Laboratory data

- GaPO4 (α, 298 K): piezoelectric coefficient d14 (lab-measured) 1.9 pC/N